formula & method & core-level binding energy [eV] \\
\hline
ZnO (2p1/2, bulk, for Zn) & experiment & 1045 \\
Gd2O3 (3d3/2, for Gd) & experiment & 1218 \\